Values from experiment

Task: give the experimental result for PbO (yellow, 298 K).
Answer: heat capacity 45.77 J/(mol K)

Q: What heat capacity has been measured for GaAs (298 K)?
A: 47.02 J/(mol K).

Q: What heat capacity has been measured for Rb (293 to 308 K)?
A: 28.33 J/(mol K).

Task: give the experimental result for CaF2 (fluorite, 273 K).
Answer: heat capacity 66.6 J/(mol K)

Q: What heat capacity has been measured for Mo (drawn, 294 K)?
A: 24.9 J/(mol K).

Task: give the experimental result for Co.
Answer: heat capacity 25.41 J/(mol K)

Q: What heat capacity has been measured for Hf (298 K)?
A: 26.29 J/(mol K).

Task: give the experimental result for C (graphite, natural Ceylon graphite, 0.38% ash, 284 K).
Answer: heat capacity 8.061 J/(mol K)

Q: What heat capacity has been measured for Ho (hexagonal)?
A: 27.15 J/(mol K).

Q: What heat capacity has been measured for Th?
A: 28.5 J/(mol K).

Task: give the experimental result for As (amorphous, 294 to 338 K).
Answer: heat capacity 23.8 J/(mol K)

Q: What heat capacity has been measured for Ba0.917Ca0.083TiO3 (ceramic, 298 K)?
A: 112 J/(mol K).

Q: What heat capacity has been measured for Cd (P63/mmc, hcp (A3))?
A: 26.04 J/(mol K).

Q: What heat capacity has been measured for Mn (mean over 0-100 C, 273 to 373 K)?
A: 28 J/(mol K).

Task: give the experimental result for La (hexagonal close packed, 298 K).
Answer: heat capacity 27.1 J/(mol K)

Q: What heat capacity has been measured for BeO (α)?
A: 24.98 J/(mol K).

Task: give the experimental result for Zr (hcp, 298 K).
Answer: heat capacity 25.5 J/(mol K)

Task: give the experimental result for Al2O3 (sapphire).
Answer: heat capacity 75 J/(mol K)

Task: give the experimental result for K (Im-3m, bcc, 298 K).
Answer: heat capacity 29.96 J/(mol K)

Q: What heat capacity has been measured for AlSb (298 K)?
A: 47 J/(mol K).

Task: give the experimental result for Zr (hexagonal).
Answer: heat capacity 25.36 J/(mol K)

Task: give the experimental result for Be (mean over 0-100 C, 273 to 373 K).
Answer: heat capacity 18.5 J/(mol K)

Task: give the experimental result for CuSO4(H2O)3 (291 K).
Answer: heat capacity 206 J/(mol K)

Task: give the experimental result for Se (black, hexagonal, 298 K).
Answer: heat capacity 25.4 J/(mol K)

Task: give the experimental result for AgCl (solidified from melt, 288 to 371 K).
Answer: heat capacity 54.6 J/(mol K)

Q: What heat capacity has been measured for Be (293 K)?
A: 17.05 J/(mol K).

Task: give the experimental result for Pb (fcc, 298 K).
Answer: heat capacity 26.65 J/(mol K)

Q: What heat capacity has been measured for SiO2 (α-quartz, 298.15 K)?
A: 44.59 J/(mol K).

Task: give the experimental result for FeO (298 K).
Answer: heat capacity 48.12 J/(mol K)

Q: What heat capacity has been measured for Os (mean over the temperature range, 292 to 371 K)?
A: 24.8 J/(mol K).

Task: give the experimental result for Si (Fd-3m, diamond, 298 K).
Answer: heat capacity 21.2 J/(mol K)

Q: What heat capacity has been measured for CrCl3 (298 K)?
A: 92 J/(mol K).